- Pu (α, 298 K): heat capacity (experimental) 31 J/(mol K)
- Al (mean value from 0 C): heat capacity (experimental) 25 J/(mol K)
- Te (300 K): heat capacity (experimental) 26 J/(mol K)
- Fe2N (orthorhombic, 298 K): heat capacity (experimental) 71 J/(mol K)
- As: heat capacity (experimental) 26 J/(mol K)
- NiCl2 (298 K): heat capacity (experimental) 78 J/(mol K)
- ZrO2 (ceramic, 293 K): heat capacity (experimental) 57 J/(mol K)
- Ca(OH)2 (constant value over the range, 276 to 373 K): heat capacity (experimental) 90 J/(mol K)
- Ti (298 K): heat capacity (experimental) 25 J/(mol K)
- Cd: heat capacity (experimental) 28 J/(mol K)
- Ni (α, 298 K): heat capacity (experimental) 26 J/(mol K)